## Cu0.418Pd0.582 (polycrystal, 400 K)
Lab-measured results
resistivity: 47 μΩ cm

## Co (293 K)
Lab-measured results
resistivity: 5.8 μΩ cm

## Fe (1073 K)
Lab-measured results
resistivity: 106 μΩ cm

## Sn (I41/amd, β (white tin), 373 K)
Lab-measured results
resistivity: 16 μΩ cm

## TiSi2 (Cmcm, C49, approximate)
Lab-measured results
resistivity: 75 μΩ cm

## V (bcc, 293 K)
Lab-measured results
resistivity: 20 μΩ cm

## Th (α, value at 300 K minus value at 4 K, 300 K)
Lab-measured results
resistivity: 14 μΩ cm

## AuSn2 (298 K)
Lab-measured results
resistivity: 33 μΩ cm

## Mo (bulk value)
Lab-measured results
resistivity: 5.8 μΩ cm

## Cd (polycrystal, annealed at 125 C, 273 K)
Lab-measured results
resistivity: 6.8 μΩ cm

## Sn (body-centred tetragonal)
Lab-measured results
resistivity: 13 μΩ cm

## Ni (film, electrodeposited, cobalt-free Watts bath, as deposited, 293 K)
Lab-measured results
resistivity: 7.4 μΩ cm